Laboratory data

Rh (heat of atomization) by measurement -> cohesive energy 5.73 eV per atom
Zr (sublimation energy) by measurement -> cohesive energy 6.33 eV per atom
Pr (standard sublimation enthalpy) by measurement -> cohesive energy 3.71 eV per atom
Au (sublimation enthalpy) by measurement -> cohesive energy 3.92 eV per atom